composition, source, density [g/cm³]
"Cu5Pb2(TeO6)2(OH)2 (timroseite, orthorhombic, calculated from X-ray cell)", measured, 6.982
KH, measured, 1.42
RaBr2, measured, 5.79
Cu(SCN)2, measured, 2.356